Laboratory data

BaTiO3 (ceramic, tetragonal) by measurement -> piezoelectric coefficient e31 -4.4 C/m²
AlN (P63mc, wurtzite, 300 K) by measurement -> piezoelectric coefficient e31 -0.48 C/m²
GaN (P63mc, wurtzite) by measurement -> piezoelectric coefficient e31 -0.33 C/m²
ZnO (hexagonal) by measurement -> piezoelectric coefficient e31 -0.57 C/m²
Ba2NaNb5O15 by measurement -> piezoelectric coefficient e31 -0.4 C/m²
ZnO (298 K) by measurement -> piezoelectric coefficient e31 -0.61 C/m²
PbYb0.25Nb0.25Ti0.5O3 (film, perovskite, effective thin-film e31,f, (001) epitaxial film) by measurement -> piezoelectric coefficient e31 -12 C/m²